Reported measurements

When Si0.86H0.14 (amorphous, film, a-Si:H, E04 (absorption coefficient 1e4 cm-1), sputtered at 200 C, optical absorption) is measured, the optical gap is 2.1 eV.
Researchers measured TaON (powder, from absorption band edge, UV-visible diffuse reflectance, 298 K) and found that its optical gap is 2.5 eV.
When CdO is measured, the optical gap is 2.2 eV.
Researchers measured ZnCr2Se4 (Fd-3m, spinel, 298 K) and found that its optical gap is 1.3 eV.
When Cu3BiS3 (film, direct allowed, chemically deposited, as-deposited, poorly crystalline, Tauc plot) is measured, the optical gap is 1.79 eV.
Researchers measured CdTe (polycrystal, absorption edge of solar cell absorber, 298 K) and found that its optical gap is 1.45 eV.
When InSb (low-doping limit, n-type, optical absorption edge) is measured, the optical gap is 0.18 eV.
Researchers measured GaSe (fundamental absorption edge) and found that its optical gap is 2.0 eV.
Researchers measured KIO3 (optical absorption edge, 298 K) and found that its optical gap is 4.02 eV.
When CdS (film, electrodeposited, as-deposited) is measured, the optical gap is 2.59 eV.
When TiO2 (amorphous, film) is measured, the optical gap is 3.5 eV.
When TiO2 (I41/amd, film, anatase, optical transmission) is measured, the optical gap is 3.5 eV.
Researchers measured Ga2Se3 (β, 300 K) and found that its optical gap is 1.9 eV.
Researchers measured WS2 (indirect, bulk) and found that its optical gap is 1.35 eV.
When Sb2Se3 (film, orthorhombic, indirect, polycrystalline film, optical transmittance) is measured, the optical gap is 1.15 eV.
When SiN1.5H0.65 (amorphous, film, hydrogenated PECVD film, 20.6 at.% H, Tauc plot, 298 K) is measured, the optical gap is 5.1 eV.